Measured properties

| formula | bulk modulus [GPa], lab-measured |
|---|---|
| K0.8Na0.2AlSi3O8 (hollandite-I (liebermannite), K' = 4, decompression data included, 298 K) | 198 |
| Fe2SiO4 (spinel, isothermal) | 189 |
| Mg2SiO4 (Pnma, olivine, isothermal, Hill average from single-crystal constants, 298 K) | 127.95 |
| Si3N4 (α) | 248 |